Reported measurements

[lab-measured] LiSrAlF6 (Cr3+-doped laser crystal, along c): linear thermal expansion coefficient = -9 10⁻⁶/K
[lab-measured] BaSmCo1.6Ni0.4O6 (double perovskite, oxygen-deficient (O6-delta), wide-range average, may include chemical expansion, 303 to 1273 K): linear thermal expansion coefficient = 16.6 10⁻⁶/K
[lab-measured] Si3N4 (amorphous, film, high-temperature CVD): linear thermal expansion coefficient = 4 10⁻⁶/K
[lab-measured] Zr (mean up to 100 C): linear thermal expansion coefficient = 5.2 10⁻⁶/K